Values from experiment

Ge (single donor level of E centre, apparent enthalpy of ionisation, p-type, for Sb-vacancy pair) by measurement -> defect level above the valence band 0.095 eV
GaAs (acceptor on As site, for Si) by measurement -> defect level above the valence band 0.03 eV
Si (acceptor, substitutional, for Cd) by measurement -> defect level above the valence band 0.5 eV
SiC (P63mc, 6H, acceptor, for Ga) by measurement -> defect level above the valence band 0.317 eV